As2Se3 (amorphous, at 3000 nm, 298 K) | lab-measured | refractive index 2.8014
ThO2 (visible spectrum) | lab-measured | refractive index 2.2